Laboratory data

Task: give the experimental result for Ga (ITS-90 fixed point).
Answer: melting point 303 K

Task: give the experimental result for Ra.
Answer: melting point 970 K

Q: What melting point has been measured for Cu2Mg?
A: 1070 K.

Task: give the experimental result for MnSi1.73.
Answer: melting point 1420 K

Task: give the experimental result for MgO (approximate).
Answer: melting point 3100 K

Task: give the experimental result for InSb (F-43m, zincblende).
Answer: melting point 800 K

Task: give the experimental result for CuAl.
Answer: melting point 899 K

Task: give the experimental result for AgI (β-cubic).
Answer: melting point 827 K

Task: give the experimental result for IF5 (monoclinic).
Answer: melting point 283 K

Q: What melting point has been measured for Ni50.5Mn30.4Ga19.1 (solidification temperature, to B2' phase)?
A: 1390 K.

Task: give the experimental result for Ac.
Answer: melting point 1320 K

Task: give the experimental result for Fe (δ (bcc)).
Answer: melting point 1810 K